Measured properties

Measurements on CrN (Fm-3m, B1, 298 K) yield a formation enthalpy of -30 kcal/mol.
Measurements on SrSiO3 yield a formation enthalpy of -390.6 kcal/mol.
Measurements on Ca(OH)2 (portlandite, 298 K) yield a formation enthalpy of -235.8 kcal/mol.
By experiment, one obtains for LiBr(H2O)3 a formation enthalpy of -301.9 kcal/mol.
By experiment, one obtains for UN (298 K) a formation enthalpy of -69.5 kcal/mol.
Measurements on AlCl3 (CrCl3 type, 298 K) yield a formation enthalpy of -168.58 kcal/mol.
Measurements on FeS2 (pyrite, 298 K) yield a formation enthalpy of -42.6 kcal/mol.
By experiment, one obtains for Na2Si2O5 (crystalline, from the elements, 298 K) a formation enthalpy of -591.35 kcal/mol.
Measurements on H3PO2 yield a formation enthalpy of -141 kcal/mol.
Measurements on Li2SO4(H2O) (298 K) yield a formation enthalpy of -414.2 kcal/mol.
Measurements on FeS (α, 298 K) yield a formation enthalpy of -22.7 kcal/mol.
By experiment, one obtains for Mg(OH)2 (298 K) a formation enthalpy of -221.77 kcal/mol.